## ZnO (303 K)
Experimental results
piezoelectric coefficient d15: -8 pC/N

## Ba0.92Ca0.08TiO3 (ceramic, poled, 298 K)
Experimental results
piezoelectric coefficient d15: 228 pC/N

## CdSe
Experimental results
piezoelectric coefficient d15: -10 pC/N

## Sr2(Nb0.5Ta0.5)2O7 (ceramic, poled ceramic)
Experimental results
piezoelectric coefficient d15: 2.6 pC/N

## SrBi2Nb1.9V0.1O9 (ceramic, hot-forged, grain-oriented)
Experimental results
piezoelectric coefficient d15: 25 pC/N

## CaBi4Ti4O15 (bismuth layer (Aurivillius), Mn-modified, approximate, 298 K)
Experimental results
piezoelectric coefficient d15: 9 pC/N

## Pb(Zn0.3333Nb0.6667)0.92Ti0.08O3 ([001]-poled, multidomain, effective 4mm symmetry, 298 K)
Experimental results
piezoelectric coefficient d15: 158 pC/N

## PbNb2O6 (orthorhombic (mm2))
Experimental results
piezoelectric coefficient d15: 180 pC/N

## ZnO (P63mc, wurtzite)
Experimental results
piezoelectric coefficient d15: -12 pC/N

## BaTiO3 (4mm)
Experimental results
piezoelectric coefficient d15: 392 pC/N

## CdS (hexagonal)
Experimental results
piezoelectric coefficient d15: -14 pC/N

## BaTiO3 (ceramic, tetragonal perovskite, polarized ceramic, 298 K)
Experimental results
piezoelectric coefficient d15: 270 pC/N

## Bi4Ti3O12 (ceramic, bismuth layer (Aurivillius), 298 K)
Experimental results
piezoelectric coefficient d15: 16 pC/N

## Pb0.80Ca0.20TiO3 (ceramic, poled, 298 K)
Experimental results
piezoelectric coefficient d15: 26 pC/N

## ZnO (hexagonal (6mm))
Experimental results
piezoelectric coefficient d15: -8.3 pC/N

## BaTiO3 (tetragonal perovskite, single-domain, 298 K)
Experimental results
piezoelectric coefficient d15: 407 pC/N